Values from experiment

[measured] SiC (P63mc, 4H, n-type, unannealed contact, with Ta): Schottky barrier for electrons = 1.1 eV